Laboratory data

YBaCo4O7 (Pna21, orthorhombic Pbn2_1, Co in triangular layers, for Co, 2 K) | experimental | ordered moment 3.3 μB
CeC2 (for Ce, along [001]) | experimental | ordered moment 1.7 μB